Researchers measured KBr (along [110]) and found that its Knoop hardness is 5.9 kgf/mm².

When UO2 is measured, the Knoop hardness is 666 kgf/mm².

Researchers measured Al2O3 (R-3c, α (sapphire), in the basal plane) and found that its Knoop hardness is 1520 kgf/mm².

When Mg3Si4O10(OH)2 (talc) is measured, the Knoop hardness is 20 kgf/mm².

When CuBr is measured, the Knoop hardness is 21 kgf/mm².

When TiC (ceramic, 100 g load, 298 K) is measured, the Knoop hardness is 3200 kgf/mm².

When SrTiO3 is measured, the Knoop hardness is 595 kgf/mm².

When WC is measured, the Knoop hardness is 2700 kgf/mm².

Researchers measured Au and found that its Knoop hardness is 60 kgf/mm².

When Al2O3 (ceramic, nominally 99.5% pure, 1 kg load) is measured, the Knoop hardness is 1400 kgf/mm².

When MgO (ceramic, hot pressed) is measured, the Knoop hardness is 640 kgf/mm².

When Ge28Sb12Se60 (amorphous) is measured, the Knoop hardness is 154 kgf/mm².